Measured properties

composition	reflectance (experimental) [%]
Ni (at 1200 nm, polished, 293 K)	74